| composition | Vickers hardness [kgf/mm²], experimental |
|---|---|
| Pt (fcc, as-cast) | 43 |